| formula | saturation moment per atom [μB], lab-measured |
|---|---|
| Fe (α) | 2.2 |
| Cu2.85Mg1.15(OH)6Cl2 (haydeeite, approximate, per Cu, saturated above about 1 T, randomly oriented crystals, spin freezing at 4.3 K, 2 K) | 0.158 |
| DyCo3B2 (in 1 T field, 5 K) | 1.27 |
| Nd2Co7Fe7B (293 K) | 1.81 |